Measured properties

Researchers measured UO3 (298 K) and found that its formation enthalpy is -1218 kJ/mol.
Researchers measured P4O10 (amorphous, 298 K) and found that its formation enthalpy is -3044.6 kJ/mol.
Researchers measured NdPt (298 K) and found that its formation enthalpy is -208.8 kJ/mol.
When Ca3UO6 (298.15 K) is measured, the formation enthalpy is -3305.4 kJ/mol.